Values from experiment

Experiment gives TiO2 (rutile, low-temperature limit) a Debye temperature of 780 K.
Experiments find that PbTe (100 K) has a Debye temperature of 136 K.